{"formula": "ZrC (from measured diffusivity and specific heat, 1573 K)", "source": "measured", "thermal conductivity [W/(cm K)]": 0.385}
{"formula": "Zn (76 K)", "source": "measured", "thermal conductivity [W/(cm K)]": 1.53}
{"formula": "Ni0.3Zn0.7Fe2O4 (ceramic, large grained, density 5.1 g/cm3, in vacuum, 468 K)", "source": "measured", "thermal conductivity [W/(cm K)]": 0.0385}
{"formula": "Mo (purity at least 99.9%, 5 K)", "source": "measured", "thermal conductivity [W/(cm K)]": 0.73}
{"formula": "KCl0.902Br0.098 (5.2 K)", "source": "measured", "thermal conductivity [W/(cm K)]": 0.735}
{"formula": "Ca2GeO4 (cunyite, Cr4+-doped laser crystal, 298 K)", "source": "measured", "thermal conductivity [W/(cm K)]": 0.03}
{"formula": "LaF3 (197.1 K)", "source": "measured", "thermal conductivity [W/(cm K)]": 0.0501}
{"formula": "Ge (lattice part, 273 K)", "source": "measured", "thermal conductivity [W/(cm K)]": 0.7}
{"formula": "C (Fd-3m, diamond, natural type IIA, approximate, 298 K)", "source": "measured", "thermal conductivity [W/(cm K)]": 20}
{"formula": "W (residual resistivity ratio 100, 200 K)", "source": "measured", "thermal conductivity [W/(cm K)]": 1.89}
{"formula": "CeO2 (ceramic, sintered, about 6.87 g/cm3, 0.2 wt% Zr, 0.1 wt% Ca, 2005.9 K)", "source": "measured", "thermal conductivity [W/(cm K)]": 0.00765}
{"formula": "Fe (99.998+% pure, recommended value, 80 K)", "source": "measured", "thermal conductivity [W/(cm K)]": 1.68}
{"formula": "Ag (purity at least 99.9%, 20 K)", "source": "measured", "thermal conductivity [W/(cm K)]": 51}
{"formula": "HfO2 (specimen density and purity not reported, 1033.2 K)", "source": "measured", "thermal conductivity [W/(cm K)]": 0.0167}
{"formula": "Mg2Al4Si5O18 (ceramic, cordierite, 373 K)", "source": "measured", "thermal conductivity [W/(cm K)]": 0.022}
{"formula": "LaS (Fm-3m, ceramic, NaCl type, pressed and sintered powder, 84 K)", "source": "measured", "thermal conductivity [W/(cm K)]": 0.205}
{"formula": "Ge (273.2 K)", "source": "measured", "thermal conductivity [W/(cm K)]": 0.667}
{"formula": "Pb (purity at least 99.9%, 100 K)", "source": "measured", "thermal conductivity [W/(cm K)]": 0.396}
{"formula": "U (polycrystal, 373.2 K)", "source": "measured", "thermal conductivity [W/(cm K)]": 0.291}
{"formula": "SiC (4H)", "source": "measured", "thermal conductivity [W/(cm K)]": 4.5}
{"formula": "Ti (purity at least 99.9%, 3 K)", "source": "measured", "thermal conductivity [W/(cm K)]": 0.0432}
{"formula": "TaGe2 (P6222, CrSi2 type, 298 K)", "source": "measured", "thermal conductivity [W/(cm K)]": 0.35}
{"formula": "C (graphite, pyrolytic, parallel to layer planes, in the basal plane, 273.2 K)", "source": "measured", "thermal conductivity [W/(cm K)]": 21.3}
{"formula": "Ti (purity at least 99.9%, 5 K)", "source": "measured", "thermal conductivity [W/(cm K)]": 0.0719}
{"formula": "Cu (high purity, 300 K)", "source": "measured", "thermal conductivity [W/(cm K)]": 4}
{"formula": "YLiF4 (tetragonal, 300 K)", "source": "measured", "thermal conductivity [W/(cm K)]": 0.06}
{"formula": "MoSi2 (I4/mmm, tetragonal C11)", "source": "measured", "thermal conductivity [W/(cm K)]": 0.53}
{"formula": "Ho (polycrystal, provisional value, 273.2 K)", "source": "measured", "thermal conductivity [W/(cm K)]": 0.159}
{"formula": "Pu (polycrystal, alpha, 80 K)", "source": "measured", "thermal conductivity [W/(cm K)]": 0.03}
{"formula": "Pt0.7472Ir0.2528 (polycrystal, annealed)", "source": "measured", "thermal conductivity [W/(cm K)]": 0.164}
{"formula": "Ag0.597Pd0.403 (polycrystal, annealed)", "source": "measured", "thermal conductivity [W/(cm K)]": 0.46}
{"formula": "Ni (80 K)", "source": "measured", "thermal conductivity [W/(cm K)]": 1.93}